Experimental results

NH4Al(SO4)2(H2O)12 (Pa-3, tschermigite, calculated from X-ray cell) was studied experimentally, and its density equals 1.6 g/cm³.
Ti (specific gravity of solid metal) was studied experimentally, and its density equals 4.5 g/cm³.
MgCO3 was studied experimentally, and its density equals 3 g/cm³.
As measured, ReAl4 is found to have a density of 6.5 g/cm³.
PuO (cubic, theoretical (fully dense)) was studied experimentally, and its density equals 14 g/cm³.
As measured, Na4Al3Si9O24Cl (marialite) is found to have a density of 2.6 g/cm³.
As measured, CoO (Fm-3m, rock salt, X-ray density, 299 K) is found to have a density of 6.4 g/cm³.
As measured, CdIn2S4 (cadmoindite, given as specific gravity) is found to have a density of 4.8 g/cm³.
As measured, Bi4Ge3O12 (cubic) is found to have a density of 7.1 g/cm³.
As measured, (NH4)2SiF6 is found to have a density of 2.1 g/cm³.
As measured, W (polycrystal, rolled sheet, recrystallised) is found to have a density of 19 g/cm³.
As measured, Ni(BrO3)2(H2O)6 (Pa-3, cubic) is found to have a density of 2.6 g/cm³.
ZrSiO4 (I41/amd, zircon, from specific gravity, non-metamict) was studied experimentally, and its density equals 4.7 g/cm³.
As measured, HF (solid, 179.4 K) is found to have a density of 1.7 g/cm³.
MnO (Fm-3m, manganosite) was studied experimentally, and its density equals 5.4 g/cm³.
Fe (Im-3m, bcc (α), given as relative density) was studied experimentally, and its density equals 7.8 g/cm³.
As measured, Fe (approximate, rounded value) is found to have a density of 7.8 g/cm³.
MnZnSb (P4/nmm, ZrSiSe type, refined occupancies Mn 0.889, Zn 0.942) was studied experimentally, and its density equals 7.1 g/cm³.
CuPbFe2S2O11(H2O)4 (beaverite) was studied experimentally, and its density equals 4.4 g/cm³.
Tl2Ga2GeSe6 (tetragonal, calculated from X-ray cell) was studied experimentally, and its density equals 5.9 g/cm³.
As measured, SiC (P63mc, 4H) is found to have a density of 3.2 g/cm³.
As measured, Mg2B2O5 (P21/c, suanite) is found to have a density of 2.9 g/cm³.
ZrB2 was studied experimentally, and its density equals 6 g/cm³.
As measured, K2Mo3O10 (C2/c, X-ray density) is found to have a density of 3.6 g/cm³.